Researchers measured Pb0.05Sn0.95Te (Fm-3m, NaCl type, polarised along [001], along [110], 298 K) and found that its transverse speed of sound is 1.5 km/s.